Experimental results

composition, source, refractive index
"Na2LiFeSi6O15 (Cmce, at 589 nm, emeleusite, least principal value)", measured, 1.6